Laboratory data

Al2O3 (amorphous, film, with Si, Al2O3's edge is higher) | measured | size of the conduction band offset 2.2 eV
CdTe ((111) face, alpha-Sn on CdTe(111), with Sn) | measured | size of the conduction band offset 0.26 eV
InAs (with AlSb) | measured | size of the conduction band offset 1.35 eV
Yb2O3 (film, with Si) | measured | size of the conduction band offset 2.1 eV
Si (Si/thermal gate oxide interface in MOS structure, with SiO2, SiO2's edge is higher) | measured | size of the conduction band offset 3.1 eV
Si (thermal oxide film on silicon, with SiO2, SiO2's edge is higher) | measured | size of the conduction band offset 3.1 eV
Ge (with Si) | measured | size of the conduction band offset 0.26 eV
HfO2 (film, oxide grown by MBE, with Ge, HfO2's edge is higher) | measured | size of the conduction band offset 2.2 eV
Al2O3 (sample with low 7.0 eV gap, with Si, Al2O3's edge is higher) | measured | size of the conduction band offset 2.2 eV
Ge (with LaAlO3) | measured | size of the conduction band offset 2.2 eV
Fe2O3 (film, hematite, with Nb2O5) | measured | size of the conduction band offset 0.2 eV
ZnO (film, with Cu2O) | measured | size of the conduction band offset 0.97 eV
In0.69Ga0.31As (strained InGaAs, with InP) | measured | size of the conduction band offset 0.315 eV
HfO2 (film, (100) face, ALD film on S-passivated n-GaAs, with GaAs, HfO2's edge is higher) | measured | size of the conduction band offset 0.87 eV
GaN ((0001) face, MgO on GaN(0001), with MgO) | measured | size of the conduction band offset 3.3 eV
CdS (film, with Cu2ZnSnS4, Cu2ZnSnS4's edge is higher) | measured | size of the conduction band offset 0.13 eV
HfO2 (film, with Si, HfO2's edge is higher) | measured | size of the conduction band offset 1.47 eV
SiO2 (amorphous, film, native oxide under Ta2O5 film, with Si, SiO2's edge is higher) | measured | size of the conduction band offset 3.07 eV
InP ((001) face, with CaF2) | measured | size of the conduction band offset 4.56 eV
ZnO (with Cu(In0.7Ga0.3)Se2, Cu(In0.7Ga0.3)Se2's edge is higher) | measured | size of the conduction band offset 0.1 eV
SiC (P63mc, (0001) face, 4H, with SiO2, SiO2's edge is higher) | measured | size of the conduction band offset 2.7 eV
SiO2 (amorphous, film, with Si, SiO2's edge is higher) | measured | size of the conduction band offset 3.1 eV
Ga2O3 (C2/m, (-201) face, β, ZrO2 by ALD, with ZrO2) | measured | size of the conduction band offset 1.2 eV
Al0.48In0.52As (lattice-matched to InP, with Ga0.47In0.53As, Al0.48In0.52As's edge is higher) | measured | size of the conduction band offset 0.52 eV